Reported measurements

## GaAs (F-43m, zincblende, along [110], 298 K)
Experimental results
longitudinal speed of sound: 5.23 km/s

## Si (quasi-isotropic, 298 K)
Experimental results
longitudinal speed of sound: 8.929 km/s

## ZnTe (along [110])
Experimental results
longitudinal speed of sound: 3.87 km/s

## Mg2SiO4 (forsterite, along [100])
Experimental results
longitudinal speed of sound: 10.093 km/s

## Y3Al5O12 (garnet)
Experimental results
longitudinal speed of sound: 8.56 km/s

## CaF2 (along [111], 293 K)
Experimental results
longitudinal speed of sound: 6.5 km/s

## TmFeO3 (from domain-wall velocity anomaly)
Experimental results
longitudinal speed of sound: 6.2 km/s

## AlN (ceramic, sintered, 4-6 um grains, 1-2% voids)
Experimental results
longitudinal speed of sound: 10.45 km/s